Laboratory data

NiZr2 (tetragonal, 293 K) | measured | elastic constant C11 155 GPa
Rb (298 K) | measured | elastic constant C11 2.9 GPa
KCl (300 K) | measured | elastic constant C11 41 GPa
Bi12GeO20 (cubic) | measured | elastic constant C11 120 GPa